Values from experiment

Na2SbF5 (orthorhombic) | experimental | unit cell a = 5.451 Å, b = 11.234 Å, c = 8.083 Å
HfSe2 (P-3m1) | experimental | unit cell c = 6.158 Å
In4(P2S6)3 (monoclinic, low-temperature) | experimental | unit cell a = 6.842 Å, b = 10.528 Å, c = 18.266 Å
KTi2B(PO4)4(H2O) (tetragonal) | experimental | unit cell a = 6.314 Å, c = 16.381 Å
LaMnO3 (orthorhombic, GdFeO3 type, Pnma setting, 3.3 wt% active oxygen, 293 K) | experimental | unit cell a = 5.743 Å, b = 7.695 Å, c = 5.537 Å
LiAlGeO4 (Fd-3m, spinel, high-pressure high-temperature phase) | experimental | unit cell a = 8 Å
Mg0.25Mn0.75Fe2O4 (Fd-3m, ceramic, spinel, quenched from 1400 C) | experimental | unit cell a = 8.485 Å
MgCNi3 (Pm-3m, cubic anti-perovskite) | experimental | unit cell a = 3.812 Å
DyCoAl (P63/mmc, MgZn2 type) | experimental | unit cell a = 5.342 Å, c = 8.497 Å
Ca10(PO4)6(OH)2 (hydroxyapatite, natural crystal, 0.36 wt% Cl) | experimental | unit cell a = 9.429 Å, c = 6.883 Å
Ba(BrO3)2(H2O) | experimental | unit cell a = 9.66 Å, b = 7.92 Å, c = 9.06 Å
Sr10(PO4)6(OH)2 (apatite) | experimental | unit cell a = 9.76 Å, c = 7.27 Å
HfSe2 (P-3m1, CdI2 type) | experimental | unit cell a = 3.741 Å
Cr0.897Rh0.103 (Im-3m, bcc, quenched from 1300 °C) | experimental | unit cell a = 2.909 Å
Mg3Cr2Si3O12 (Ia-3d, knorringite (garnet), 298 K) | experimental | unit cell a = 11.6 Å
Na4Zr2Si3O12 (R-3c, rhombohedral NASICON) | experimental | unit cell a = 9.198 Å, c = 22.21 Å
Bi2Te2Se (R-3m, tetradymite type) | experimental | unit cell a = 4.298 Å
Mg3Si2O5(OH)4 (P31m, lizardite, natural serpentinite sample) | experimental | unit cell c = 7.335 Å
LaFe0.93Zn0.07O3 (powder, orthorhombic perovskite, Pbnm) | experimental | unit cell a = 5.555 Å, b = 5.565 Å, c = 7.855 Å
NaTbSe2 (R-3m, α-NaFeO2 type, hexagonal axes) | experimental | unit cell a = 4.142 Å, c = 20.8 Å
Ba0.95Ce0.05Ti0.9875O3 (Pm-3m, ceramic, cubic perovskite, conventionally sintered 1300 °C, 298 K) | experimental | unit cell a = 3.999 Å
NbC0.49 (P63/mmc, γ-Nb2C, hexagonal L3' type) | experimental | unit cell a = 3.127 Å, c = 4.965 Å
IF7 (S II orthorhombic) | experimental | unit cell a = 8.74 Å, b = 8.87 Å, c = 6.14 Å
Mn0.55Al0.45 (polycrystal, body-centered tetragonal, metastable phase, nominal composition) | experimental | unit cell a = 2.78 Å, c = 3.58 Å
Cu2Zn0.7Fe0.3SnS4 (I-4, kesterite) | experimental | unit cell a = 5.427 Å, c = 10.871 Å
Sr1.5La0.5MnO4 (I4/mmm, powder, K2NiF4 type, 300 K) | experimental | unit cell a = 3.868 Å, c = 12.45 Å
Pb6Sb14S27 (zinkenite) | experimental | unit cell a = 44.06 Å, c = 8.6 Å
Li0.86Mn1.99O4 (Fd-3m, spinel, Mn-site vacancies) | experimental | unit cell a = 8.258 Å
LiSiBO4 (I-4) | experimental | unit cell a = 4.399 Å, c = 6.837 Å
PtSi (MnP type) | experimental | unit cell a = 5.932 Å, b = 5.595 Å, c = 3.603 Å
Hf0.487Zr0.513TiO4 (ceramic, high-temperature form, α-PbO2 type, quenched from 1300 C) | experimental | unit cell a = 4.774 Å, b = 5.532 Å
Si (Si-IV (hexagonal diamond), refitted to observed d-spacings; hexagonal structure questioned, along c, 298 K) | experimental | unit cell c = 6.374 Å